| formula | resistivity [μΩ cm], experimental |
|---|---|
| Be (hexagonal, in the basal plane, 298 K) | 3.8 |
| Ti0.744Al0.256 (polycrystal, annealed 330 h at 900 C, furnace cooled, 77.3 K) | 51 |